compound	longitudinal speed of sound (lab-measured) [m/s]
Fe (Armco iron, 298 K)	5960